Values from experiment

- Mn5Ge3 (hexagonal): magnetic order (measured) ferromagnetic
- Fe2O3 (hematite, with weak parasitic ferromagnetism): magnetic order (measured) antiferromagnetic
- MnPt3 (Pm-3m, Cu3Au type, ordered state): magnetic order (measured) ferromagnetic
- DyCoAl (P63/mmc, MgZn2 type): magnetic order (measured) ferromagnetic